Laboratory data

When NaCl is measured, the zone-centre TO phonon is 164 cm⁻¹.